Measured properties

## Pb (300 K)
Measured results
density: 11 g/cm³

## AgI (miersite, 303 K)
Measured results
density: 5.7 g/cm³

## Co (P63/mmc, hcp, 298 K)
Measured results
density: 8.8 g/cm³

## Ag0.9808Cd0.0192 (298 K)
Measured results
density: 10 g/cm³

## ThGe (Fm-3m, NaCl type)
Measured results
density: 9.2 g/cm³

## MnI2 (hexagonal)
Measured results
density: 5 g/cm³

## Li2ZnSnS4 (calculated from X-ray cell)
Measured results
density: 3.2 g/cm³

## Dy2S3
Measured results
density: 6.5 g/cm³

## PbSiO3
Measured results
density: 6.5 g/cm³

## In (given as relative density)
Measured results
density: 7.3 g/cm³

## InP (298 K)
Measured results
density: 4.8 g/cm³

## Ho2Si2O7 (P21/c, powder, type D (monoclinic), 293 K)
Measured results
density: 5.8 g/cm³

## ZnP2 (tetragonal)
Measured results
density: 3.5 g/cm³

## SrB6 (288 K)
Measured results
density: 3.4 g/cm³

## TlI (α, rhombic, 293 K)
Measured results
density: 7.1 g/cm³

## Ca3Mn4(OH)6(H2O)3(PO4)4 (C2/c, robertsite, calculated from cell)
Measured results
density: 3 g/cm³

## FeAsS (arsenopyrite, triclinic, 298 K)
Measured results
density: 6.2 g/cm³

## CO2 (solid, solid CO2, low temperature)
Measured results
density: 1.6 g/cm³

## TiC (cubic, 298 K)
Measured results
density: 4.9 g/cm³

## H4Re2O9
Measured results
density: 4.9 g/cm³

## Bi4Ge3O12
Measured results
density: 7.1 g/cm³

## Ag2BaGeSe4 (orthorhombic, calculated from X-ray cell)
Measured results
density: 5.8 g/cm³

## Ce (given as specific gravity)
Measured results
density: 6.8 g/cm³

## TbCl3(H2O)6
Measured results
density: 2.5 g/cm³